composition	refractive index (measured)
Tl2Zn(SO4)2(H2O)6 (at 589 nm, monoclinic, least principal value)	1.5934
NaBePO4 (P21/c, at 589 nm, beryllonite, least principal value)	1.552
SiO2 (at 588.997 nm, quartz, absolute index (relative to vacuum), in the basal plane, 296 K)	1.5446
LiNb0.08Ta0.92O3 (at 800 nm, along c, 293 K)	2.1604
Si (at 345.3 nm)	5.296
SiO2 (amorphous, at 633 nm, fused quartz, isotropic glass)	1.46
Sb2S3 (at 589.3 nm, stibnite, lower of two directional values)	4.49
Y3Al5O12 (at 589 nm, garnet, green Cr-doped gem crystal)	1.834
SbTaO4 (at 589 nm, stibiotantalite, least principal value)	2.345
Fe (at 12398 nm)	6.41
K2H2P2O6(H2O)2 (at 589 nm, monoclinic, greatest principal value)	1.5363
Ce(CO3)F (P-62c, at 589 nm, bastnäsite, along c)	1.823
AgCl	2.06
Ba5(PO4)3Cl (P63/m, at 589 nm, alforsite, apatite type, synthetic, in the basal plane)	1.696
Ni6Fe2(CO3)(OH)16(H2O)4 (at 589 nm, reevesite, Barberton sample, along c)	1.63
Ca2Al2V(SiO4)3(OH) (at 589 nm, mukhinite, middle principal value)	1.733
CaSiO3 (at 589 nm, parawollastonite, natural, near-ideal composition, greatest principal value)	1.631
PbSbO2Cl (at 589 nm, nadorite, greatest principal value)	2.4
NH4H2AsO4 (at 1000 nm, tetragonal, along c)	1.5101
ZnS (at 800 nm, cubic, -43m)	2.315
(NH4)2Mn(SO4)2(H2O)6 (at 656.3 nm, least principal value, 298 K)	1.4775
GaAs (low-doped, near laser emission)	3.59
CsF (Fm-3m, at 589 nm, NaCl structure, 298 K)	1.478
ZnS (3-5 um infrared band)	2.25